Cs2Hg3S4
Band-gap energy: 2.81 eV

Hg
Band-gap energy: 0 eV